Values from experiment

Li3Bi (thermal gap) by measurement -> band gap 0.7 eV
GaAs0.2Sb0.8 (E0 transition; flash-evaporated films and bulk samples, optical measurement, 298 K) by measurement -> band gap 0.63 eV
Si (intrinsic, 300 K) by measurement -> band gap 1.12 eV
NiO (direct) by measurement -> band gap 3.6 eV
Cu5FeS4 by measurement -> band gap 1.0 eV
CdTe (bulk) by measurement -> band gap 1.5 eV
InN (nanowires) by measurement -> band gap 0.65 eV
ZnO (n-type) by measurement -> band gap 3.2 eV
BP (indirect, 300 K) by measurement -> band gap 2.0 eV
SrTiO3 (cubic perovskite) by measurement -> band gap 3.3 eV
CuInSe2 (direct, 298 K) by measurement -> band gap 1.05 eV
CuInS2 (I-42d, chalcopyrite, direct, 298 K) by measurement -> band gap 1.5 eV
NiO (p-type) by measurement -> band gap 3.4 eV
Cr2O3 (crystalline counterpart of passive film) by measurement -> band gap 3.3 eV
CuGaS2 (film, chalcopyrite, direct, spray-pyrolysed film, undoped, photo-modulated reflectance, 298 K) by measurement -> band gap 2.47 eV
Na6Si3S8O (monoclinic) by measurement -> band gap 3.57 eV